$E_g$(ytterbium oxide) = 4.9 eV.

Argentous oxide is a semiconductor whose band gap is around 1.2 eV.